Laboratory data

composition	magnetic order (lab-measured)
AgF2 (rutile-related)	antiferromagnetic
Ni3Al (Pm-3m, L12, weakly itinerant, stoichiometric Ni75Al25)	ferromagnetic
Nd0.45Sr0.55MnO3 (A-type, at low temperatures)	antiferromagnetic
FeRh (becomes ferromagnetic near room temperature)	antiferromagnetic
CrTiO3 (R-3c, corundum)	antiferromagnetic
Fe2VO4 (Fd-3m, spinel, canted spins below 275 K)	ferrimagnetic
Ca2CrReO6 (P21/c)	ferrimagnetic
FeO (NaCl type, rhombohedrally distorted)	antiferromagnetic
CoMnO3 (ilmenite)	ferrimagnetic
NiO (face-centred cubic)	antiferromagnetic
Cr3S4 (C2/m, monoclinic defect NiAs (Cr3S4 type), ferromagnetic sheets parallel to (101), coupled antiferromagnetically; magnetic cell doubled in a and c)	antiferromagnetic
Fe10S11 (hexagonal pyrrhotite, stable state below gamma-transition)	antiferromagnetic
TbVO4	antiferromagnetic
KCuF3 (linear chain antiferromagnet)	antiferromagnetic
LiMnCrF6	ferrimagnetic
LaFe11.375Al1.625 (Fm-3c, NaZn13 type, antiferromagnetic between 140 and 181 K)	ferromagnetic
ErCu2Si2 (I4/mmm, ThCr2Si2 type)	antiferromagnetic
CaCrO3 (perovskite, with weak ferromagnetic component)	antiferromagnetic
CuCr2O4 (I-42d)	ferrimagnetic
GdCu2Si2 (I4/mmm, ThCr2Si2 type)	antiferromagnetic
UPt3 (persists in superconducting state)	antiferromagnetic
MnI2 (spiral arrangement of Mn moments at 1.3 K)	antiferromagnetic
Y3Co13B2	ferromagnetic
Ba4Ir3O10 (crystal grown in a magnetic field (field-altered))	antiferromagnetic
KMnF4(H2O) (linear chain, canted with weak ferromagnetic moment)	antiferromagnetic
Ni2.19Mn0.81Ga	ferromagnetic
Mn4N (Pm-3m, powder, antiperovskite)	ferrimagnetic
Mn4N (fcc)	ferrimagnetic
(Fe0.25Ni0.75)75P16B6Al3 (amorphous)	ferromagnetic
LaMnO3 (A-type, insulating)	antiferromagnetic
LaRh6B4	ferromagnetic
Ru2MnSn	antiferromagnetic